Reported measurements

## MnO (manganosite, periclase group)
Lab-measured results
density: 5.365 g/cm³

## Ag8GeS6 (Im-3m, argyrodite, calculated from X-ray cell)
Lab-measured results
density: 6.32 g/cm³

## Cu6WSnS8 (kiddcreekite, cubic, calculated from X-ray cell)
Lab-measured results
density: 4.88 g/cm³

## NaAlZr(PO4)2(OH)2(H2O) (wycheproofite, triclinic, calculated from X-ray cell)
Lab-measured results
density: 2.93 g/cm³

## Ca2SiO3(OH)2 (Cmc21, hillebrandite, calculated from X-ray cell)
Lab-measured results
density: 2.69 g/cm³

## Yb2O3 (cubic, theoretical density)
Lab-measured results
density: 9.25 g/cm³

## KAl7(NO3)4Cl2(OH)16(H2O)8 (sveite)
Lab-measured results
density: 2 g/cm³

## BaH2 (273 K)
Lab-measured results
density: 4.2 g/cm³

## CuLu3.33Pb1.5Se7 (monoclinic, calculated from X-ray cell)
Lab-measured results
density: 7.683 g/cm³

## Ba(Pb0.33Nb0.67)O3 (perovskite-type)
Lab-measured results
density: 6.784 g/cm³

## CuCrTiS4 (Fd-3m, spinel)
Lab-measured results
density: 3.93 g/cm³

## Y3Al5O12 (Ia-3d, cubic)
Lab-measured results
density: 4.553 g/cm³

## Zn (polycrystal, cast, 99.993% Zn, 298 K)
Lab-measured results
density: 7.13 g/cm³

## CaSiO3 (P21/c, parawollastonite)
Lab-measured results
density: 2.91 g/cm³

## Pb5SbAsS8 (geocronite)
Lab-measured results
density: 6.4 g/cm³

## SnS (Pnma, herzenbergite, GeS type, 298 K)
Lab-measured results
density: 5.197 g/cm³

## Na3Bi (X-ray density)
Lab-measured results
density: 3.7 g/cm³

## Ca3Al2O6 (293 K)
Lab-measured results
density: 3.04 g/cm³

## Ca4Si3O9(OH)2 (foshagite)
Lab-measured results
density: 2.73 g/cm³

## YSF (P4/nmm, tetragonal PbFCl type)
Lab-measured results
density: 4.79 g/cm³

## CsNO3 (hexagonal)
Lab-measured results
density: 3.68 g/cm³

## Po (α, cubic, 293 K)
Lab-measured results
density: 9.32 g/cm³

## Lu3Al5O12 (Ce-doped scintillator)
Lab-measured results
density: 6.73 g/cm³

## CdIn2S4 (Fd-3m, spinel, calculated from X-ray cell)
Lab-measured results
density: 4.934 g/cm³